The band gap is 0 eV for Ta₂Re₃ and 0 eV for TaSSe.